{"formula": "MnBr2(H2O)4 (P21/n setting)", "source": "measured", "monoclinic angle β [°]": 99.43}
{"formula": "Li4HgSn2Se7 (monoclinic)", "source": "measured", "monoclinic angle β [°]": 93.44}
{"formula": "Cu4CoGe2S7 (monoclinic)", "source": "measured", "monoclinic angle β [°]": 98.668}
{"formula": "NiWO4", "source": "measured", "monoclinic angle β [°]": 90}